Reported measurements

Researchers measured FeOOH (δ (feroxyhyte), single sextet, unresolved spectrum, for Fe, 77 K) and found that its hyperfine field is 53.3 T.

Researchers measured Mg0.9Zn0.1Fe2O4 (spinel, B-site, approximate, for Fe, 77 K) and found that its hyperfine field is 53 T.